Q: What superconducting temperature has been measured for Mo0.5Tc0.5 (bcc)?
A: 12.6 K.